Experimental results

## Sn3As2
Measured results
unit cell: a = 4.09 Å

## BaB2O4 (β)
Measured results
unit cell: c = 12.73 Å

## Pr0.95Mn1.05O3 (powder, 298 K)
Measured results
unit cell: a = 5.45 Å, b = 5.75 Å, c = 7.6 Å

## Al2O3
Measured results
unit cell: a = 4.76 Å

## CuNd5S8 (I-43d, Th3P4 type)
Measured results
unit cell: a = 8.52 Å

## Pu (orthorhombic)
Measured results
unit cell: a = 3.16 Å

## Ni50Mn37In2.6Sn10.4 (Fm-3m, L2_1 Heusler austenite)
Measured results
unit cell: a = 5.99 Å

## Sr6Ta2O11 (face-centred cubic)
Measured results
unit cell: a = 8.34 Å

## TiCl3 (CrCl3 type)
Measured results
unit cell: a = 6.14 Å, c = 17.4 Å

## Na3.12Sr2.88Al0.94Nb0.06P4 (hexagonal)
Measured results
unit cell: a = 9.37 Å, c = 7.38 Å

## NH4NO3 (P-421m, G0_9 tetragonal, phase stable 84.2 to 125.2 C)
Measured results
unit cell: a = 5.76 Å

## AlPO4 (powder, low-cristobalite, 298 K)
Measured results
unit cell: a = 7.08 Å, b = 7.08 Å, c = 7 Å

## MnSc2S4 (Fd-3m, spinel)
Measured results
unit cell: a = 10.62 Å

## BeF2 (tetragonal, C9 type)
Measured results
unit cell: a = 6.6 Å, c = 6.74 Å

## Al2TiO5 (tialite)
Measured results
unit cell: a = 3.59 Å, b = 9.42 Å, c = 9.63 Å

## AgIO4 (I41/a, H0_4 type)
Measured results
unit cell: a = 5.38 Å, c = 12.03 Å